Values from experiment

YBa2Cu3O6.95 (approximate, maximum versus oxygen content) by measurement -> superconducting temperature 93 K
GeZr3 (tP32 (Ti3P)) by measurement -> superconducting temperature 0.4 K
Nb (crystalline bulk element, uncharged) by measurement -> superconducting temperature 9.25 K
LaFeOP by measurement -> superconducting temperature 6 K
Nb3Au (Pm-3n, Cr3Si type) by measurement -> superconducting temperature 10.98 K
NbSe2 (hexagonal) by measurement -> superconducting temperature 7 K
Ho1.2Mo6Se8 (Chevrel) by measurement -> superconducting temperature 6.1 K
YBa2Cu3O7 (ceramic, zero resistance, slightly oxygen-deficient (7-δ), sintered target) by measurement -> superconducting temperature 92 K
Rh2Y3 by measurement -> superconducting temperature 1.48 K
C (film, diamond, B-doped, 8.7e21 B/cm3 by SIMS) by measurement -> superconducting temperature 2.6 K
Na2KC60 (primitive cubic) by measurement -> superconducting temperature 2.5 K
Tl2Ba2CuO6 (Tl-2201, KCl-flux grown, annealed in Ar at 400 C) by measurement -> superconducting temperature 75 K
YBa2Cu3O7 (film, oxygen content given only as O7-x; epitaxial film on LaAlO3) by measurement -> superconducting temperature 90.7 K
Pb0.60Tl0.40 by measurement -> superconducting temperature 5.9 K
Nb3Ge (film, A15, getter-sputtered film, 1025 C table temperature, resistive midpoint, lower than optimum films) by measurement -> superconducting temperature 19.6 K
NbN (smaller lattice parameter than film sputtered at 700 C) by measurement -> superconducting temperature 13.5 K
LaFe4P12 (Im-3, filled skutterudite) by measurement -> superconducting temperature 4 K
Tl2Ba2Ca3Cu4O12 (2234, onset 121 K, end point 111 K) by measurement -> superconducting temperature 115 K
Ag2F by measurement -> superconducting temperature 0.066 K
YBa2Cu3O7 (ceramic, intragrain, oxygenated at 1 bar, oxygen content 7-delta above 6.8) by measurement -> superconducting temperature 92 K
Bi2Sr2CaCu2O8 by measurement -> superconducting temperature 93 K
Pd2SnY (Fm-3m, D0_3 (BiF3 type)) by measurement -> superconducting temperature 4.92 K
La1.8Ca0.2CuO4 (transition onset; nominal O4) by measurement -> superconducting temperature 22.5 K
PbMo6S8 (highest reported) by measurement -> superconducting temperature 14.7 K
DyNi2B2C by measurement -> superconducting temperature 6.05 K
Ti0.9606Mo0.0394 (polycrystal, α^m (martensite), quenched from 1300 °C) by measurement -> superconducting temperature 2.9 K
YBa2Cu3O6.97 (mean-field Tc from specific-heat jump) by measurement -> superconducting temperature 91.1 K
FeSe (bulk) by measurement -> superconducting temperature 9 K
HgBa2CuO4.0825 (optimum oxygen doping) by measurement -> superconducting temperature 95 K
Ba4Ir8Ge28 by measurement -> superconducting temperature 3.2 K
TlBa2Ca3Cu4O11 (Tl1234, tetragonal) by measurement -> superconducting temperature 122 K
HgBa2Ca2Cu3O8 (nominal formula, oxygen content 8+x) by measurement -> superconducting temperature 135 K